When Cu2SiS3 (hexagonal, wurtzite-like, high-temperature phase, stable above 1030 K) is measured, the density is 3.81 g/cm³.

Researchers measured Rb2MnGe3Se8 (orthorhombic, X-ray density) and found that its density is 4.288 g/cm³.

When SeS (273 K) is measured, the density is 3.056 g/cm³.

When H2MnAl(PO4)2(OH)(H2O)6 (sinkankasite, measured specific gravity) is measured, the density is 2.27 g/cm³.

Researchers measured Er (P63/mmc, hcp, 293 K) and found that its density is 9.04 g/cm³.

Researchers measured Dy2O3 (cubic) and found that its density is 8.157 g/cm³.

When ZnGeP2 (chalcopyrite) is measured, the density is 4.152 g/cm³.

Researchers measured CoI2 (α) and found that its density is 5.584 g/cm³.

Researchers measured HgS (cinnabar) and found that its density is 8.2 g/cm³.

Researchers measured BaSO4 (Pnma, barite, specific gravity) and found that its density is 4.45 g/cm³.

When Cs2PtCl6 is measured, the density is 4.197 g/cm³.

Researchers measured Fe2O3 (hematite, printed as specific gravity) and found that its density is 5.26 g/cm³.

Researchers measured Ni4B3 and found that its density is 7.56 g/cm³.

Researchers measured Na2Zn4Cr4O17(H2O)3 (specific gravity) and found that its density is 3.24 g/cm³.

Researchers measured UO3 (α, 293 K) and found that its density is 8.34 g/cm³.

When Cu2SiS3 (L.T.) is measured, the density is 3.63 g/cm³.